AgGaS2 (I-42d, along c, 300 K) was studied experimentally, and its electronic permittivity equals 5.7.